{"formula": "C (Fd-3m, diamond, low-temperature limit, calorimetric)", "source": "experimental", "Debye temperature [K]": 2230}
{"formula": "CdSnAs2 (T -> 0 K)", "source": "experimental", "Debye temperature [K]": 234.4}
{"formula": "Mg3Cd (measured at about half the Debye temperature)", "source": "experimental", "Debye temperature [K]": 290}
{"formula": "Ba2FeReO6 (polycrystal, cubic double perovskite, calorimetric)", "source": "experimental", "Debye temperature [K]": 354}
{"formula": "Nb2AlC (211 MAX phase, elastic)", "source": "experimental", "Debye temperature [K]": 577}
{"formula": "RbI (Fm-3m, rocksalt, low-temperature limit, calorimetric)", "source": "experimental", "Debye temperature [K]": 107}
{"formula": "Cu (from specific heat below 10 K, calorimetric)", "source": "experimental", "Debye temperature [K]": 344.5}
{"formula": "LaFe4Sb12 (Im-3, skutterudite, 99% dense, elastic, 298 K)", "source": "experimental", "Debye temperature [K]": 315}
{"formula": "Ag (fcc, calorimetric, 298 K)", "source": "experimental", "Debye temperature [K]": 221}
{"formula": "KCl (from elastic intensity versus temperature, diffraction)", "source": "experimental", "Debye temperature [K]": 202}
{"formula": "UO2 (from Debye-Waller factor, using average atomic mass, diffraction)", "source": "experimental", "Debye temperature [K]": 395}
{"formula": "ZrC (Fm-3m, NaCl type, elastic)", "source": "experimental", "Debye temperature [K]": 690}